Reported measurements

formula & method & core-level binding energy [eV] \\
\hline
WO3 (monoclinic, 4d5/2, for W) & experiment & 246.8 \\
Pr (4s, for Pr) & experiment & 304.5 \\